Fe2CrAl (powder, B2 type, disordered, Heusler-type cell, twice the B2 cell edge, 298 K) | lab-measured | unit cell a = 5.807 Å
PrClH0.69 (R-3m, ZrBr type) | lab-measured | unit cell a = 3.992 Å, c = 27.608 Å
Pr2WO6 | lab-measured | unit cell a = 17.03 Å, b = 11.44 Å, c = 5.544 Å
Al(OH)3 (nordstrandite (β'), triclinic) | lab-measured | unit cell a = 8.75 Å, b = 5.07 Å, c = 10.24 Å
Sr(Zn0.33Nb0.67)O3 (P-3m1, hexagonal ordered Ba(Sr0.33Ta0.67)O3 type) | lab-measured | unit cell a = 5.66 Å, c = 6.95 Å
PbI2 (R-3m, CdCl2 type) | lab-measured | unit cell c = 20.937 Å
Na2HAsO4(H2O)7 (monoclinic) | lab-measured | unit cell a = 10.6 Å, b = 11.01 Å, c = 9.39 Å
Tl2Mo6Se6 (hexagonal) | lab-measured | unit cell a = 8.94 Å, c = 4.5 Å
LaFe0.5V0.5O3 (GdFeO3 type, Pbnm setting) | lab-measured | unit cell c = 7.852 Å
CsCl (Fm-3m, NaCl type, 843 K) | lab-measured | unit cell a = 7.098 Å
FeIn2S4 (Fd-3m, spinel, 298 K) | lab-measured | unit cell a = 10.62 Å
Rb2CO3 (P63/mmc, α, 838 K) | lab-measured | unit cell a = 5.895 Å, c = 7.811 Å
NiAsS (gersdorffite-Pca21, cobaltite type) | lab-measured | unit cell a = 5.685 Å
Cs2Co3(H2O)2B4P6O24(OH)2 | lab-measured | unit cell a = 9.553 Å, b = 12.319 Å, c = 20.112 Å
FeGe2 (tetragonal ξ-phase) | lab-measured | unit cell a = 5.899 Å, c = 4.941 Å
NH4V(SO4)2(H2O)12 (cubic phase I, 285 K) | lab-measured | unit cell a = 12.355 Å